According to lab measurements, Au (film, at 700 nm, evaporated) has a reflectance of 97 %.
In the laboratory, AgAsS2 (C2/c, at 400 nm, smithite, R1, lower polarised reflectance) shows a reflectance of 40.7 %.
In the laboratory, As2S3 (orpiment, white light (3050 K source), relative to pyrite 54.5%, mean over orientations, 298 K) shows a reflectance of 22.6 %.
According to lab measurements, PdCuBiS3 (Pnma, at 470 nm, malyshevite, R2 polarisation) has a reflectance of 28.7 %.
In the laboratory, Fe2O3 (R-3c, haematite, polished section, visible light, in the basal plane) shows a reflectance of 30 %.
According to lab measurements, TlI (at 60000 nm) has a reflectance of 14 %.
According to lab measurements, FeNi2S4 (at 546 nm, violarite, 298 K) has a reflectance of 46.6 %.
In the laboratory, Au (film, at 600 nm, freshly evaporated) shows a reflectance of 91.9 %.
In the laboratory, K2Cu3FeS4 (at 640 nm, murunskite, tetragonal) shows a reflectance of 23.3 %.
In the laboratory, CuFe2S3 (Pnma, cubanite) shows a reflectance of 41 %.
According to lab measurements, NiAsS (at 650 nm, gersdorffite) has a reflectance of 54.6 %.
In the laboratory, Bi (white light (3050 K source), relative to pyrite 54.5%, 298 K) shows a reflectance of 67.9 %.
According to lab measurements, Be (at 11000 nm, normal incidence, 290 K) has a reflectance of 92.2 %.
According to lab measurements, Co3S4 (Fd-3m, at 370 nm, linnaeite, mean value, unpolarised, in air) has a reflectance of 39.6 %.
According to lab measurements, Ag (film, at 5000 nm, evaporated film) has a reflectance of 98.9 %.
In the laboratory, Fe1.5Cr0.2 (Pm-3m, at 580 nm, chromferide) shows a reflectance of 56.9 %.